[experimental] NiO (film, thermally oxidised thin film): static permittivity = 14
[experimental] CdF2 (Fm-3m, fluorite, 80 K): static permittivity = 7.78